Reported measurements

Experiments find that Cu2SiS3 (high-temperature) has a density of 3.81 g/cm³.

Experiments find that PbI2 (P-3m1, hexagonal) has a density of 6.18 g/cm³.

Experiments find that CeS (cubic, theoretical density) has a density of 5.98 g/cm³.

Experiments find that Na2GeS3 (monoclinic, calculated from lattice parameters) has a density of 2.6 g/cm³.

Experiments find that Pb6As2O7Cl4 (ecdemite, calculated from X-ray cell) has a density of 7.32 g/cm³.

Experiments find that FeF3(H2O)3 has a density of 2.298 g/cm³.

Experiments find that Fe5(PO4)4(OH)2(H2O)2 (giniite) has a density of 3.41 g/cm³.

Experiments find that Tl4SnS4 (monoclinic) has a density of 6.89 g/cm³.

Experiments find that Ge (300 K) has a density of 5.325 g/cm³.

Experiment gives GaBr3 (Pbca) a density of 3.74 g/cm³.

Experiment gives U2N3 (powder) a density of 11.2 g/cm³.

Experiment gives Gd2O2S (Pr,Ce,F-doped) a density of 7.3 g/cm³.